As measured, Sn is found to have a heat of fusion of 7.2 kJ/mol.
As measured, Te is found to have a heat of fusion of 18 kJ/mol.
As measured, Rb is found to have a heat of fusion of 2.3 kJ/mol.
As measured, P is found to have a heat of fusion of 0.63 kJ/mol.